## Ge (film, 1.8e+19 carriers per cm³, n-type, P-doped, epitaxial, optical Drude mobility)
Lab-measured results
electron mobility: 457 cm²/(V s)

## CdIn2S4 (1.6e+19 carriers per cm³, grown from stoichiometric melt, Hall, 125 K)
Lab-measured results
electron mobility: 320 cm²/(V s)

## CdGa2S4
Lab-measured results
electron mobility: 60 cm²/(V s)

## HgS (β-HgS)
Lab-measured results
electron mobility: 250 cm²/(V s)